Laboratory data

Experiments find that Mg12NiY (18R-LPSO) has a unit cell of a = 11.12 Å, b = 19.26 Å, c = 46.89 Å.

Experiment gives Fe (γ, fcc, 1189 K) a unit cell of a = 3.647 Å.

Experiments find that HoH3 (P63/mmc, hexagonal, 298 K) has a unit cell of a = 3.642 Å, c = 6.56 Å.

Experiments find that GdVO4 (I41/amd, zircon type) has a unit cell of a = 7.211 Å, c = 6.35 Å.

Experiments find that Ra (cI2, 298 K) has a unit cell of a = 5.148 Å.

Experiments find that ErRh1.1Sn3.6 (tetragonal phase II) has a unit cell of a = 13.733 Å, c = 27.418 Å.

Experiments find that CaKPO4 (P-3m1) has a unit cell of a = 5.59 Å, c = 7.62 Å.

Experiments find that (Sr1.5La0.5)(Co0.5Ti0.5)O4 (I4/mmm, K2NiF4 type) has a unit cell of a = 3.85 Å, c = 12.62 Å.

Experiment gives Li1.12Na0.05Mg6.52Si7.93O21.91F2.09 (proto-amphibole, orthorhombic) a unit cell of a = 9.33 Å, b = 17.867 Å, c = 5.286 Å.

Experiments find that KH2PO4 (I-42d, tetragonal) has a unit cell of a = 7.43 Å, c = 6.94 Å.

Experiment gives Zn(OH)N3 (P-3m1, C6 type) a unit cell of a = 3.2 Å, c = 7.4 Å.

Experiment gives TaS2 (P63/mmc, 2H(a)) a unit cell of a = 3.315 Å, c = 12.1 Å.

Experiments find that Ba6Co5BrO14 (R-3m, 18R) has a unit cell of a = 5.658 Å, c = 43.166 Å.

Experiment gives Mg3(BO3)2 (kotoite) a unit cell of a = 5.401 Å, b = 8.422 Å, c = 4.507 Å.

Experiment gives PrVO4 (tetragonal) a unit cell of c = 6.423 Å.

Experiments find that MoC (Fm-3m, β, NaCl type) has a unit cell of a = 4.27 Å.

Experiment gives ThC2 (α, monoclinic) a unit cell of a = 6.691 Å, b = 4.223 Å, c = 6.744 Å.

Experiment gives In0.52Al0.48As (300 K) a unit cell of a = 5.869 Å.

Experiments find that Ba(Cd0.5Os0.5)O3 (perovskite, (NH4)3FeF6 type) has a unit cell of a = 8.325 Å.

Experiment gives Ba5Ga2SiO4S6 (monoclinic) a unit cell of a = 11.785 Å, b = 13.829 Å, c = 11.623 Å.

Experiment gives La3Si3Al3O12N2 (P321, powder, U-phase, nominal composition, slightly variable) a unit cell of a = 8.073 Å, c = 4.897 Å.

Experiment gives Mn3B4 (D7b) a unit cell of a = 3.03 Å, b = 12.86 Å, c = 2.96 Å.

Experiment gives K4Nb6O17 (tetragonal) a unit cell of a = 12.575 Å, c = 3.763 Å.

Experiments find that Fe2.4Ti0.6O4 (titanomagnetite) has a unit cell of a = 8.482 Å.